Q: What hyperfine field has been measured for Y3Co11B4 (2c site, for Co, 4.2 K)?
A: 5 T.

Task: give the experimental result for Fe0.99Ir0.01 (dilute Ir impurity in Fe, for Ir).
Answer: hyperfine field 150 T

Q: What hyperfine field has been measured for Co (P63/mmc, hcp, at interstitial positive muon, negative sign, Lorentz and dipolar fields subtracted, for mu+, 4 K)?
A: 0.61 T.

Q: What hyperfine field has been measured for Y3Fe27.4V1.6 (weighted average over Fe sites, for Fe, 4.2 K)?
A: 26 T.